Reported measurements

According to lab measurements, Cd (calorimetric) has a Debye temperature of 165 K.

According to lab measurements, AgCl (fit at T near theta/2, calorimetric) has a Debye temperature of 180 K.

According to lab measurements, ThNi4Al (polycrystal, Haucke compound, calorimetric) has a Debye temperature of 404.5 K.

In the laboratory, Tl (measured at about half the Debye temperature) shows a Debye temperature of 78.5 K.